Values from experiment

compound & method & density [g/cm³] \\
\hline
SrF2 (Fm-3m, fluorite, 298 K) & experiment & 4.277 \\
Ca3Al2(SiO4)3 (grossular) & experiment & 3.61 \\
Ba2YCu3O7 & experiment & 6.38 \\
CaAl2Si2O8(H2O)4 (gismondine) & experiment & 2.28 \\